Measured properties

Q: What elastic constant C16 has been measured for PbMoO4 (tetragonal, 293 K)?
A: 16 GPa.